compound	resistivity (measured) [μΩ cm]
Al (commercial purity, grade L1)	2.83
Na (Im-3m, bcc, ideal resistivity, impurity part subtracted, 273.15 K)	4.27
Cr (298 K)	13.1
Am (α, value at 300 K minus value at 4 K, 300 K)	67